Laboratory data

## NaI (3p1/2, relative to conduction band bottom, for I)
Experimental results
core-level binding energy: 931.9 eV

## Sb (3p1/2, for Sb)
Experimental results
core-level binding energy: 812.7 eV

## Se76Te20Sb4 (3d3/2, approximate, surface not sputtered, for Sb)
Experimental results
core-level binding energy: 539 eV

## Sm (5p, unsplit, for Sm)
Experimental results
core-level binding energy: 22 eV

## Fe2O3 (2p3/2, referenced to adventitious C 1s at 284.9 eV, for Fe)
Experimental results
core-level binding energy: 710.8 eV

## Si (2p, elemental Si signal in film depth profile, for Si)
Experimental results
core-level binding energy: 99 eV

## Al (2p, for Al)
Experimental results
core-level binding energy: 72.92 eV

## YBa2Cu3O6.95 (orthorhombic, 5s, relative to Fermi level, for Ba)
Experimental results
core-level binding energy: 28.8 eV

## Sc (2p1/2, for Sc)
Experimental results
core-level binding energy: 407 eV

## Cu2O (film, 2p3/2, C 1s at 284.8 eV, for Cu)
Experimental results
core-level binding energy: 932.8 eV

## ZnTe (film, Zn 2p3/2, relative to valence band maximum, for Zn)
Experimental results
core-level binding energy: 1021.1 eV

## Cs11O3Rb7 (3d3/2, for Rb)
Experimental results
core-level binding energy: 113 eV